Values from experiment

compound & method & linear thermal expansion coefficient [10⁻⁶/K] \\
\hline
Er0.6Si9.3Al2.7O0.9N15.1 (ceramic, α-sialon (α-Si3N4 solid solution), 298 to 1273 K) & experiment & 3.8 \\
Y3Fe5O12 (microwave ferrite substrate) & experiment & 10 \\
Si3N4 (ceramic, hot pressed with sintering additive, 0% porosity) & experiment & 1.5 \\
LiNbO3 (along a) & experiment & 14.1 \\
Mg2Al4Si5O18 (powder, cordierite, mean linear, relatively pure natural cordierite prefired at 1100 C, 293 to 1073 K) & experiment & 2.3 \\
SiO2 (α quartz, along c) & experiment & 7.8 \\
ZnS (F-43m, sphalerite, mean linear coefficient, alpha_1000) & experiment & 9 \\
YCrO3 (perovskite, mean, room temperature to 900 C, 298 to 1173 K) & experiment & 7.9 \\
Sn (tetragonal, along a, 298 K) & experiment & 16.77 \\
C (Fd-3m, film, diamond, CVD film, 300 K) & experiment & 1 \\
Ti (β, 1400 K) & experiment & 12.5 \\
AlFe (293 K) & experiment & 17.3 \\